{"formula": "SiO2 (amorphous, fused silica, 100 g load)", "source": "measured", "Knoop hardness [kgf/mm²]": 575}
{"formula": "TiC (1000 g load)", "source": "measured", "Knoop hardness [kgf/mm²]": 1905}
{"formula": "Ge ((111) face, 298 K)", "source": "measured", "Knoop hardness [kgf/mm²]": 845}
{"formula": "ZnS (sphalerite)", "source": "measured", "Knoop hardness [kgf/mm²]": 177}
{"formula": "Ge (298 K)", "source": "measured", "Knoop hardness [kgf/mm²]": 692}
{"formula": "SiC (moissanite)", "source": "measured", "Knoop hardness [kgf/mm²]": 3000}
{"formula": "InAs", "source": "measured", "Knoop hardness [kgf/mm²]": 390}
{"formula": "Si (200 g load)", "source": "measured", "Knoop hardness [kgf/mm²]": 849}
{"formula": "ZrO2", "source": "measured", "Knoop hardness [kgf/mm²]": 1160}
{"formula": "Al2O3 (R-3c, corundum, Verneuil, indenter axis perpendicular to c, before thermal treatment, in the basal plane)", "source": "measured", "Knoop hardness [kgf/mm²]": 2280}
{"formula": "SiO2 (quartz, 100 g load, in the basal plane)", "source": "measured", "Knoop hardness [kgf/mm²]": 790}
{"formula": "WC (hexagonal, load 0.1 kgf)", "source": "measured", "Knoop hardness [kgf/mm²]": 1800}
{"formula": "SnTe (Fm-3m, rock salt, 300 K)", "source": "measured", "Knoop hardness [kgf/mm²]": 60}
{"formula": "BaTiO3", "source": "measured", "Knoop hardness [kgf/mm²]": 200}
{"formula": "SiO2 (amorphous, fused silica, electrically fused quartz, Type I)", "source": "measured", "Knoop hardness [kgf/mm²]": 580}
{"formula": "UO2 (Fm-3m, fluorite, 100 g load)", "source": "measured", "Knoop hardness [kgf/mm²]": 600}
{"formula": "RbBr (Fm-3m, (100) face, NaCl type, along [100])", "source": "measured", "Knoop hardness [kgf/mm²]": 8.2}
{"formula": "B4C (50 g load)", "source": "measured", "Knoop hardness [kgf/mm²]": 2265}
{"formula": "ZrN (approximate)", "source": "measured", "Knoop hardness [kgf/mm²]": 1750}
{"formula": "C (Fd-3m, (111) face, diamond)", "source": "measured", "Knoop hardness [kgf/mm²]": 9000}
{"formula": "SiC (ceramic)", "source": "measured", "Knoop hardness [kgf/mm²]": 2800}
{"formula": "InI (Cmcm, orthorhombic)", "source": "measured", "Knoop hardness [kgf/mm²]": 27}
{"formula": "SiC (HK 0.1, approximate)", "source": "measured", "Knoop hardness [kgf/mm²]": 2600}
{"formula": "TiB2 (ceramic, HK0.1, density above 95%, 673 K)", "source": "measured", "Knoop hardness [kgf/mm²]": 1800}
{"formula": "RbBr (Fm-3m, (100) face, NaCl structure, along [100])", "source": "measured", "Knoop hardness [kgf/mm²]": 8}
{"formula": "SiO2 (500 g load; crystalline silica, polymorph not named, 298 K)", "source": "measured", "Knoop hardness [kgf/mm²]": 741}
{"formula": "CaF2 (cubic)", "source": "measured", "Knoop hardness [kgf/mm²]": 158.3}
{"formula": "BN (F-43m, zincblende)", "source": "measured", "Knoop hardness [kgf/mm²]": 5200}
{"formula": "Al2O3 (ceramic, >99% Al2O3, 0.05 kgf load)", "source": "measured", "Knoop hardness [kgf/mm²]": 2030}
{"formula": "Cr23C6 (cubic)", "source": "measured", "Knoop hardness [kgf/mm²]": 1650}
{"formula": "Al2O3 (ceramic, 100 g load)", "source": "measured", "Knoop hardness [kgf/mm²]": 2000}
{"formula": "C (diamond, HK1, 1000 s dwell, lowered by indentation creep, 1373 K)", "source": "measured", "Knoop hardness [kgf/mm²]": 1390}